Experimental results

- UFe2Al10 (YbFe2Al10 type): unit cell (experimental) a = 8.915 Å, b = 10.199 Å, c = 9.011 Å
- TbS (Fm-3m, NaCl type): unit cell (experimental) a = 5.516 Å
- U4O9 (I-43d, cubic superlattice cell): unit cell (experimental) a = 21.77 Å
- KCl (doped with 0.24% Mn, as grown, excess Mn at dislocations, 298 K): unit cell (experimental) a = 6.295 Å
- Mg1.6Fe0.8Sn0.6O4 (Fd-3m, spinel, slowly cooled): unit cell (experimental) a = 8.527 Å
- Ba (Im-3m, bcc, 298 K): unit cell (experimental) a = 5.04 Å
- HfS3 (ZrSe3 type): unit cell (experimental) c = 8.992 Å
- As4S5 (uzonite): unit cell (experimental) a = 7.98 Å, b = 8.1 Å, c = 7.09 Å
- V3S (P42/nbc, β): unit cell (experimental) a = 9.381 Å, c = 4.663 Å
- SnBi6Te10 (trigonal, along c): unit cell (experimental) c = 102.64 Å
- Pd2Si (C22): unit cell (experimental) a = 6.49 Å, c = 3.45 Å
- CaNi(OH)(AsO4) (nickelaustinite): unit cell (experimental) a = 7.455 Å, b = 8.955 Å, c = 5.916 Å